Li1.12Ni0.44Mn0.44O2 (powder, layered) | measured | unit cell a = 2.88 Å, c = 14.28 Å
KCaF3 (perovskite type) | measured | unit cell a = 8.74 Å
Na2SO3 (P-3) | measured | unit cell a = 5.46 Å, c = 6.18 Å
Ti (α, hcp) | measured | unit cell a = 2.95 Å, c = 4.68 Å